Laboratory data

In the laboratory, SiC (ceramic, α, sintered, secant modulus, not corrected for porosity, 298 K) shows a Young's modulus of 417 GPa. According to lab measurements, Ti0.5Nb0.5 (polycrystal, annealed 800 °C and water quenched) has a Young's modulus of 85 GPa.